formula	superconducting temperature (experimental) [K]
TaC (Fm-3m, NaCl type)	10
YBa2Cu3O6.8 (zero resistance)	92
TiH0.14 (α, hydrogen or deuterium implanted at low temperature, maximum value, disordered layer)	5
WC (Fm-3m, B1, composition approximate)	10